Laboratory data

Nb0.8Sn0.2 (calorimetric, 0 K) | measured | Debye temperature 307 K
CdTe (limit T to 0 K, elastic) | measured | Debye temperature 160.8 K